Q: What vacancy formation energy has been measured for Al?
A: 17 kcal/mol.

Q: What vacancy formation energy has been measured for In?
A: 13.1 kcal/mol.

Task: give the experimental result for Cu (Fm-3m, fcc).
Answer: vacancy formation energy 26.5 kcal/mol

Task: give the experimental result for Al.
Answer: vacancy formation energy 15 kcal/mol

Task: give the experimental result for Ag.
Answer: vacancy formation energy 22.8 kcal/mol